Zn4B6O13 (E_g = 5.8 eV) is an insulator. E_g(ZnFe2O4) = 1.9 eV.